{"formula": "Cu0.228Pd0.772 (15 wt% Cu, 350 K)", "source": "experimental", "resistivity [μΩ cm]": 38.28}
{"formula": "TiC (face centered cubic, 1073 K)", "source": "experimental", "resistivity [μΩ cm]": 110}
{"formula": "Sb (polycrystal, rhombohedral, 295 K)", "source": "experimental", "resistivity [μΩ cm]": 36}
{"formula": "TaBe12 (ceramic, 1533 K)", "source": "experimental", "resistivity [μΩ cm]": 138.5}
{"formula": "CrN (cubic)", "source": "experimental", "resistivity [μΩ cm]": 640}
{"formula": "Ba (conductivity, 298 K)", "source": "experimental", "resistivity [μΩ cm]": 38.5}
{"formula": "Sc (293 K)", "source": "experimental", "resistivity [μΩ cm]": 55}
{"formula": "Mg (99.93% purity, 473 K)", "source": "experimental", "resistivity [μΩ cm]": 7.728}
{"formula": "Co (polycrystal, 573.2 K)", "source": "experimental", "resistivity [μΩ cm]": 19.7}
{"formula": "Nb (Im-3m, bcc, 298 K)", "source": "experimental", "resistivity [μΩ cm]": 14.9}
{"formula": "W (1273 K)", "source": "experimental", "resistivity [μΩ cm]": 33.2}
{"formula": "La (300 K)", "source": "experimental", "resistivity [μΩ cm]": 58}